Measured properties

CrCl3 (BiI3 type, metamagnetic; ferromagnetic layers coupled antiferromagnetically) by measurement -> magnetic order antiferromagnetic
K2CuF4 (planar ferromagnetism in (001) layers) by measurement -> magnetic order ferromagnetic
NH4MnCl3 (cubic, orthorhombically distorted below TN, G-type) by measurement -> magnetic order antiferromagnetic
Mn0.97Fe0.03CoSi (Pnma, polycrystal, TiNiSi type, textured, zero field; metamagnetic, 150 K) by measurement -> magnetic order antiferromagnetic
La0.6Sr0.4MnO3 (perovskite) by measurement -> magnetic order ferromagnetic
Mn1.80Co0.20Sb (P4/nmm, Cu2Sb type, below exchange inversion, ferrimagnetic above) by measurement -> magnetic order antiferromagnetic